In the laboratory, HgS (black, 298 K) shows a standard entropy of 19.9 cal/(mol K).

In the laboratory, NiS (α, 298 K) shows a standard entropy of 12.66 cal/(mol K).

According to lab measurements, BeH2 (298 K) has a standard entropy of 4.2 cal/(mol K).

According to lab measurements, V2O4 (298 K) has a standard entropy of 24.65 cal/(mol K).

According to lab measurements, KBr (298.16 K) has a standard entropy of 23.05 cal/(mol K).

According to lab measurements, WOF4 (298 K) has a standard entropy of 42 cal/(mol K).

According to lab measurements, Ag2SeO4 has a standard entropy of 48.3 cal/(mol K).

According to lab measurements, Pr (P63/mmc, α, dhcp (La-type), 300 K) has a standard entropy of 17.49 cal/(mol K).

According to lab measurements, Ca5(PO4)3F (fluorapatite, hexagonal, 298 K) has a standard entropy of 92.7 cal/(mol K).

According to lab measurements, GeP (298.15 K) has a standard entropy of 15 cal/(mol K).

According to lab measurements, Rb2CO3 (298 K) has a standard entropy of 41.8 cal/(mol K).

According to lab measurements, TiC (S(298.15 K) - S(0 K), zero-point entropy not included, 298.15 K) has a standard entropy of 5.79 cal/(mol K).